Laboratory data

## GaSb (F-43m, zinc blende, direct)
Experimental results
band gap: 0.81 eV

## ZnSnAs2 (I-42d, chalcopyrite, 300 K)
Experimental results
band gap: 0.73 eV

## Cd0.03In0.97Sb0.97Te0.03 (solid solution of 3 mol% CdTe in InSb)
Experimental results
band gap: 0.17 eV

## InS (orthorhombic)
Experimental results
band gap: 1.9 eV

## Rb2Hg3Sn2S8 (monoclinic)
Experimental results
band gap: 2.4 eV

## MgTe (F-43m, film, zincblende, photoluminescence, 298 K)
Experimental results
band gap: 3.49 eV

## CoSb3 (Im-3, skutterudite)
Experimental results
band gap: 0.23 eV

## AlSb (thermal gap, 298 K)
Experimental results
band gap: 1.65 eV

## K2CsSb
Experimental results
band gap: 1.2 eV

## CuInSe2 (film, evaporated film)
Experimental results
band gap: 1.04 eV

## ReSi1.75 (300 K)
Experimental results
band gap: 0.15 eV

## Ba14InP11 (tetragonal)
Experimental results
band gap: 1.6 eV

## KBr (Fm-3m)
Experimental results
band gap: 7.4 eV

## GaP (indirect, low temperature, photoluminescence excitation threshold)
Experimental results
band gap: 2.35 eV

## GaAs (direct, optical absorption)
Experimental results
band gap: 1.52 eV

## FeSi
Experimental results
band gap: 0.05 eV